According to lab measurements, Gd2Co3Ge5 (Lu2Co3Si5 type) has a unit cell of a = 9.683 Å, b = 11.83 Å, c = 5.75 Å. According to lab measurements, Fe3C (Fe3C type) has a unit cell of a = 4.524 Å, b = 5.089 Å, c = 6.735 Å. According to lab measurements, BaMgF4 has a unit cell of a = 5.81 Å, b = 14.509 Å, c = 4.125 Å. In the laboratory, NbSn2 (CuMg2 type) shows a unit cell of a = 5.65 Å, b = 9.85 Å. In the laboratory, NaAlSi3O8 (albite, synthetic, grown at 700 C for 44 days, 2 kbar) shows a unit cell of a = 8.151 Å, b = 12.846 Å, c = 7.121 Å. In the laboratory, Ca2AlFeO5 (brownmillerite) shows a unit cell of a = 5.58 Å, b = 14.5 Å, c = 5.34 Å. In the laboratory, BeS (F-43m, zincblende (B3)) shows a unit cell of a = 4.855 Å. In the laboratory, Ce3Ni2Ge7 (U3Fe2Si7 type) shows a unit cell of a = 4.243 Å, b = 25.758 Å, c = 4.289 Å. According to lab measurements, Cr7C3 (P63mc, Ru7B3 type) has a unit cell of c = 4.54 Å. In the laboratory, Bi2Sr2Ca2Cu3O10 (tetragonal) shows a unit cell of a = 5.39 Å, c = 37.1 Å. In the laboratory, Na2Fe2Al(PO4)3 (wyllieite) shows a unit cell of a = 11.868 Å, b = 12.382 Å, c = 6.354 Å. According to lab measurements, Na4Mn14O27(H2O)9 (δ-MnO2 group, orthorhombic) has a unit cell of a = 8.54 Å, b = 15.39 Å, c = 14.26 Å.